Some typical values of the band gap are 1.48 eV for Pb3Se2Br2 and 1.5 eV for Pb5Sb8S17.